[experimental] Li0.05Mn0.95Se (NaCl type, printed per metal atom, for Mn, 4.2 K): ordered moment = 4.45 μB
[experimental] CeTe (Fm-3m, NaCl structure, for Ce): ordered moment = 0.2 μB
[experimental] Co3O4 (spinel, for Co): ordered moment = 3.4 μB
[experimental] YBa2Cu2.64Fe0.36O6.4 (saturation, M2 site (Cu2 planes), site average with Fe, for Cu): ordered moment = 0.58 μB
[experimental] YBa2Cu2.7Fe0.3O6.60 (powder, saturation, Cu2 plane site, mixed Cu/Fe, for Cu): ordered moment = 0.4 μB
[experimental] NdOFeAs (for Fe): ordered moment = 0.25 μB
[experimental] NiS (P63/mmc, NiAs type, just below the metal-insulator transition, for Ni, 260 K): ordered moment = 1.5 μB
[experimental] FePd3 (Pm-3m, Cu3Au type, ordered state, for Pd): ordered moment = 0.51 μB
[experimental] EuTe (Fm-3m, NaCl type, extrapolated to 0 K, for Eu): ordered moment = 6.94 μB
[experimental] TbSr2Cu2.69Mo0.31O7 (powder, for Tb): ordered moment = 6.98 μB
[experimental] FeSn2 (tetragonal, for Fe): ordered moment = 1.6 μB
[experimental] Mn3.5Co0.5N (Pm-3m, powder, antiperovskite, Mn(I), 3c site, collinear ferrimagnetic phase, for Mn, 300 K): ordered moment = 1.15 μB
[experimental] Mn1.04Pt0.96 (P4/mmm, CuAuI type, for Mn, 298 K): ordered moment = 4.2 μB
[experimental] Fe2.625Cr0.375Al0.5Si0.5 (Fm-3m, powder, DO3, Fe on B sites, nominal composition, for Fe, 10 K): ordered moment = 2.2 μB
[experimental] Mn0.25NbS2 (for Mn, 4.2 K): ordered moment = 3.4 μB
[experimental] Mn2As (powder, tetragonal, Mn(I) site, for Mn): ordered moment = 3.7 μB
[experimental] FeGe (C2/m, monoclinic (CoGe type), 2c site, average over incommensurate modulation, for Fe, 20 K): ordered moment = 0.8 μB
[experimental] TbTiO3 (size; printed sign shows direction, for Ti, 4.2 K): ordered moment = 0.65 μB
[experimental] Cr5S6 (P-31c, Cr IV site, for Cr, 4.2 K): ordered moment = 2.75 μB
[experimental] Fe4N (corner site, for Fe): ordered moment = 3 μB
[experimental] CrSb (P63/mmc, NiAs type, for Cr, 298 K): ordered moment = 2.7 μB
[experimental] Nd (hexagonal, Nd1 site, sinusoidal structure, for Nd): ordered moment = 2.3 μB
[experimental] Pd3Fe (atomically ordered, for Fe): ordered moment = 3 μB
[experimental] HoNiO3 (P21/c, monoclinic P21/n, smaller-moment Ni site, charge-ordered, for Ni): ordered moment = 0.6 μB
[experimental] FePd3 (Pm-3m, AuCu3 type, for Pd): ordered moment = 0.35 μB
[experimental] PuAs (for Pu): ordered moment = 0.58 μB
[experimental] Mn3Rh (triangular structure, for Mn): ordered moment = 3.5 μB
[experimental] Mn2Sb (P4/nmm, Cu2Sb type, Mn1 site, antiparallel to Mn2, for Mn): ordered moment = 2.1 μB
[experimental] UAsTe (I4/mmm, UGeTe type, for U): ordered moment = 1.6 μB
[experimental] Fe0.52Rh0.48 (Pm-3m, CsCl (B2), ferromagnetic state, for Rh): ordered moment = 0.9 μB
[experimental] Y2Co7B3 (2c site, for Co, 2 K): ordered moment = 1.5 μB
[experimental] MnCO3 (R-3c, calcite, for Mn): ordered moment = 5 μB